Reported measurements

Sm (calorimetric) was studied experimentally, and its Debye temperature equals 147 K.
N2 (solid, calorimetric) was studied experimentally, and its Debye temperature equals 81 K.
As measured, Ti (from measurements near half the Debye temperature) is found to have a Debye temperature of 355 K.
Au (elastic, 293 K) was studied experimentally, and its Debye temperature equals 161.45 K.
Ni (high-temperature value, T > theta/5, calorimetric) was studied experimentally, and its Debye temperature equals 390 K.
As measured, Y3Fe5O12 (Ia-3d, powder, garnet, Fe at octahedral 16a site, from recoil-free fraction) is found to have a Debye temperature of 385 K.
HfC (Fm-3m, NaCl type, calorimetric) was studied experimentally, and its Debye temperature equals 549 K.
As measured, Cd (high-T fit to heat capacity near half the Debye temperature, calorimetric) is found to have a Debye temperature of 160 K.
As measured, CuGaSe2 is found to have a Debye temperature of 280 K.
Ca (from specific heat near T = half the Debye temperature, calorimetric) was studied experimentally, and its Debye temperature equals 230 K.
As measured, C (diamond, calorimetric) is found to have a Debye temperature of 1830 K.
As measured, Nb0.62Pt0.38 is found to have a Debye temperature of 336 K.